SiO2 (α-quartz, absorption edge, 298 K) | lab-measured | optical gap 8.4 eV